Measured properties

| formula | density [g/cm³], experimental |
|---|---|
| KClO4 (orthorhombic, 298 K) | 2.5 |
| Pb6Ca4Si6O21Cl2 (nasonite, printed as specific gravity) | 5.4 |
| FeWO4 (monoclinic) | 7.4 |
| (NH4)4Sn2S6(H2O)3 (tetragonal, calculated from X-ray cell, 100 K) | 2.2 |
| LaAs2 (C2/c, high-temperature LaAs2 type (above 750 C), B2/b setting, gamma = 135.16 deg) | 6.4 |
| Al4SO4(OH)10(H2O)5 (basaluminite, calculated from X-ray cell) | 2.2 |
| RbGa(SO4)2(H2O)12 (alum, 298 K) | 2 |
| PbWO4 (powder) | 8.2 |
| BeCl2 (orthorhombic, 298 K) | 1.9 |
| HgO | 11 |
| CsIO3 (298 K) | 4.8 |
| Ag0.74Sm3GeS7 (hexagonal, calculated from X-ray cell) | 5.4 |
| Gd5(BO3.66F0.34)3F (P63/m, apatite type, X-ray density, O/F ratio assigned by charge balance, 293 K) | 7 |
| Ni (cubic, 293 K) | 8.9 |
| Ge (Li-drifted detector material) | 5.4 |
| Ba2Mg2Fe12O22 (R-3m, Y-type hexaferrite) | 5.1 |
| Na2Ni8(CO3)6(OH)6(H2O)6 (P63, kambaldaite, calculated from unit cell) | 3.2 |
| UBe13 (cubic) | 4.4 |
| CaAl12O19 (hexagonal) | 3.8 |
| BaSiF6 (R-3m) | 4.3 |
| Pu0.98Ga0.02 (δ, fcc, Ga-stabilized, 0.6 weight % Ga) | 16 |
| (PNF2)4 (P21/c, monoclinic, directly measured, not X-ray) | 2.2 |
| MnFe2O4 | 4.8 |
| FeO | 5.7 |